formula	Curie-Weiss temperature (measured) [K]
GdNiSn (Pnma, TiNiSi type)	-3
ErAl (Pbcm)	25
CuCr2S4 (Fd-3m, spinel)	390
MnFeF5(H2O)2 (powder)	-267
Y2Ir2O7 (Fd-3m, polycrystal, pyrochlore)	-386
MnNbO4 (P42/mnm, rutile, fit 78 to 295 K)	-60
YbRh2Si2 (I4/mmm, CeCu2Si2 type, Curie-Weiss fit above 200 K, along c)	-180
MnSc2S4 (Fd-3m, spinel)	-21
Fe0.008Cu0.992 (approximate, spin-glass alloy)	-1
YbFe2O4 (Yb3+ sublattice contribution only, low temperatures, approximate, for Yb)	-6
CuSO4(H2O)5 (Curie-Weiss fit to paramagnetic susceptibility)	-0.7
SrGd2O4 (orthorhombic)	-6